Reported measurements

Experiment gives NaPdZr2F11 (P-1, triclinic, for Pd) an effective paramagnetic moment of 2.88 μB. Experiment gives PrB6 (Pm-3m, CaB6 type, for Pr) an effective paramagnetic moment of 3.59 μB. Experiment gives Al6Mn (orthorhombic, for Mn) an effective paramagnetic moment of 0.56 μB. Experiment gives CeFe2Al9.8Si0.2 (Cmcm, polycrystal, YbFe2Al10 type, modified Curie-Weiss fit above 100 K, for Ce) an effective paramagnetic moment of 2.2 μB. Experiments find that YbNiSi (Pnma, TiNiSi type, for Yb) has an effective paramagnetic moment of 4.57 μB. Experiment gives Co (β, Curie-Weiss fit 1430-1710 K, for Co) an effective paramagnetic moment of 3.15 μB. Experiments find that PrOs4B4 (P42/n, NdCo4B4 type, for Pr) has an effective paramagnetic moment of 3.76 μB. Experiments find that UAl7.5Cu4.5 (I4/mmm, ThMn12 type, Curie-Weiss fit 40 to 180 K, for U) has an effective paramagnetic moment of 3.11 μB. Experiments find that GdFeSi3 (for Gd) has an effective paramagnetic moment of 7.79 μB. Experiments find that Dy2Fe3Si5 (P4/mnc, Sc2Fe3Si5 type, for Dy) has an effective paramagnetic moment of 10.4 μB. Experiments find that Ca6FeN5 (Curie-Weiss fit above 50 K, for Fe) has an effective paramagnetic moment of 4.03 μB. Experiment gives N2H6TcF6 (Curie-Weiss fit, for Tc) an effective paramagnetic moment of 3.79 μB. Experiment gives Yb2S3 (for Yb, 300 K) an effective paramagnetic moment of 4.52 μB. Experiments find that SmO (apparent value at this temperature, for Sm, 300 K) has an effective paramagnetic moment of 2.7 μB. Experiments find that MgGa1.5Mn0.5O4 (for Mn) has an effective paramagnetic moment of 4.61 μB. Experiments find that PrB4 (P4/mbm, UB4 type, for Pr) has an effective paramagnetic moment of 3.53 μB. Experiments find that PrN (for Pr) has an effective paramagnetic moment of 3.7 μB. Experiments find that Nd2(SO4)3(H2O)8 (from room-temperature susceptibility, Curie law without Weiss constant, for Nd, 298 K) has an effective paramagnetic moment of 3.51 μB. Experiments find that UGaNi (polycrystal, modified Curie-Weiss fit, for U) has an effective paramagnetic moment of 2 μB. Experiments find that NdOs4As12 (high-temperature fit, for Nd) has an effective paramagnetic moment of 3.52 μB. Experiments find that V2O3 (fit above 500 K, with constant term, for V, in the basal plane) has an effective paramagnetic moment of 2.603 μB. Experiment gives K2MnCl6 (Fm-3m, powder, K2PtCl6 type, for Mn) an effective paramagnetic moment of 3.92 μB. Experiments find that VF2(H2O)4 (for V, 82 K) has an effective paramagnetic moment of 3.78 μB. Experiment gives NdNiSn (Pnma, TiNiSi type, for Nd) an effective paramagnetic moment of 4.2 μB.